Reported measurements

compound, source, band gap [eV]
"GaP (low-temperature limit of experimental data, 0 K)", experimental, 2.34
"SiO2 (amorphous, fused silica, 298 K)", experimental, 9.0
"Lu3Al5O12 (Ia-3d, garnet)", experimental, 7.0
"Te (amorphous, film, electrical gap from intrinsic conduction above 200 K, approximate, intrinsic conductivity vs temperature)", experimental, 0.87
"CdS (hawleyite, direct)", experimental, 2.33
"AlN (wurtzite, 298 K)", experimental, 6.2
"In0.58Ga0.42As0.9P0.1 (direct, 300 K)", experimental, 0.79
FeSe2 (orthorhombic), experimental, 1.0
"CuInS2 (I-42d, chalcopyrite, direct, bulk)", experimental, 1.53
"Si (diamond, 298 K)", experimental, 1.14
"CdTe (cubic, direct, 300 K)", experimental, 1.48
Ag2In2GeS6 (monoclinic), experimental, 2.3
"BaGa2Sb2 (orthorhombic, approximate)", experimental, 0.35
"RbF (film, absorption shoulder assigned to onset of band-to-band transitions, optical absorption)", experimental, 10.4
"GaN (film, cubic, on MgO (001), modulated photoreflectance and photoluminescence, 300 K)", experimental, 3.23
"InP (bulk, approximate)", experimental, 1.4
Tl2Ge2Se5 (monoclinic), experimental, 2.0
Ga0.77Al0.23As, experimental, 1.69
"BN (h-BN, approximate value)", experimental, 5.9
InN (typical value), experimental, 0.7
As2Se3 (P21/c), experimental, 1.8
"CdTe (approximate, 298 K)", experimental, 1.5
ZnAl2S4 (layered hexagonal), experimental, 4.36
"SiC (α, 300 K)", experimental, 3.0
"AlP (F-43m, sphalerite, indirect, to X; spin-orbit splitting removed)", experimental, 2.4
"In2Te3 (F-43m, sphalerite, 298 K)", experimental, 1.04
Ba2.67La0.33Sn0.67Sb2.33Se8 (orthorhombic), experimental, 0.81
"InAs (F-43m, zincblende, low temperature)", experimental, 0.42
"SnSe2 (indirect, forbidden transitions, optical absorption)", experimental, 1.0
"GaP0.45As0.55 (film, at direct-indirect crossover, epitaxial diode, electroluminescence, 300 K)", experimental, 1.96
"GaAs (direct, high-resistivity, exciton-corrected, optical absorption, 290 K)", experimental, 1.43
"InAs (direct, 12 K)", experimental, 0.41